Values from experiment

## ZnSe (highest reported value, Hall, 300 K)
Measured results
electron mobility: 0.054 m²/(V s)

## HgSe (F-43m, polycrystal, 2.2e+18 carriers per cm³, zincblende, Hall, 373 K)
Measured results
electron mobility: 0.43 m²/(V s)

## Cd3As2 (film, evaporated film, annealed at 475 C, Hall)
Measured results
electron mobility: 0.34 m²/(V s)

## HgTe (as-grown n-type, Hall, 78 K)
Measured results
electron mobility: 7 m²/(V s)

## Hg0.77Cd0.23Te (film, 3e+16 carriers per cm³, n-type, In-doped epitaxial layer, low temperature (10-300 K study), Hall)
Measured results
electron mobility: 7.3 m²/(V s)

## HgTe (highest observed, 300 K)
Measured results
electron mobility: 2.5 m²/(V s)

## Cd3As2 (2e+18 carriers per cm³, Hall, 300 K)
Measured results
electron mobility: 1.5 m²/(V s)

## InAs (F-43m, zincblende, carrier density below 1e15 cm-3, 300 K)
Measured results
electron mobility: 3 m²/(V s)

## GaAs (intrinsic, 300 K)
Measured results
electron mobility: 0.8 m²/(V s)

## PbSe (highest observed, 300 K)
Measured results
electron mobility: 0.1 m²/(V s)

## As2Se3 (lightly doped)
Measured results
electron mobility: 0.0015 m²/(V s)

## Hg0.69Cd0.31Te (film, 6e+14 carriers per cm³, n-type, As-doped, 200 C Hg-saturated anneal, Hall, 77 K)
Measured results
electron mobility: 1.4 m²/(V s)